Task: give the experimental result for Ag3Ge2S5Br (calculated from X-ray cell).
Answer: density 4.5 g/cm³

Q: What density has been measured for Np (printed as specific gravity)?
A: 20 g/cm³.